When PdH is measured, the superconducting temperature is 9.62 K. When AlSr2Ca3Cu4O11 (tetragonal) is measured, the superconducting temperature is 110 K. Researchers measured Bi2Sr2CaCu2O8 (Bi-2212, highest reported, nominal oxygen content) and found that its superconducting temperature is 90 K. Researchers measured RuC and found that its superconducting temperature is 2 K.